Measured properties

Researchers measured Ag (total resistivity, 99.999% pure or purer, 273.15 K) and found that its resistivity is 1.467 μΩ cm.
Researchers measured TiB2 (ceramic, pressureless sintered, about 98% dense, 2.5 vol% CrB2 and 0.4 vol% Co, Ni, Fe, W additives, 298 K) and found that its resistivity is 19 μΩ cm.